{"formula": "TiN (cubic, 298 K)", "source": "experimental", "Young's modulus [GPa]": 420}
{"formula": "Si", "source": "experimental", "Young's modulus [GPa]": 138}
{"formula": "BeO (ceramic, dense technical ceramic, grade C 810)", "source": "experimental", "Young's modulus [GPa]": 300}
{"formula": "SiC (ceramic, approximate, bulk density 2.9 g/cm3)", "source": "experimental", "Young's modulus [GPa]": 427}